compound, source, melting point [°C]
"LiCaAlF6 (P-31c, Cr3+-doped laser crystal)", lab-measured, 810
"Zr (commercially pure grade 702, may contain Hf)", lab-measured, 1852
CoCl2, lab-measured, 727
Al (99.5% pure), lab-measured, 659
"BaHI (P4/nmm, PbFCl type)", lab-measured, 770
"Ce2SnS5 (orthorhombic, incongruent)", lab-measured, 994
CoSb (NiAs type), lab-measured, 1193
GaTaCl8 (incongruent), lab-measured, 78
"Al2Ca (Fd-3m, C15)", lab-measured, 1079
Cu0.893Ni0.107, lab-measured, 1100
Cu2ZnSnSe4, lab-measured, 805
K0.4Na1.6SO4 (solid solution at melting minimum), lab-measured, 830
"Cu (polycrystal, oxygen-free copper, 99.95% Cu)", lab-measured, 1083
CaWO4, lab-measured, 1566
SiHCl3, lab-measured, -128.2
H2Te, lab-measured, -51
K2ClOH (incongruent), lab-measured, 592
TlTaCl6, lab-measured, 370
CdCl2 (CdCl2 type), lab-measured, 568
"Fe0.8Mo0.2 (bcc, congruent minimum of bcc solid solution)", lab-measured, 1445
Mg24Y5, lab-measured, 620
"Al2O3 (R-3c, α (sapphire))", lab-measured, 2030
K3TiF7, lab-measured, 890
AgReO4 (with partial decomposition), lab-measured, 430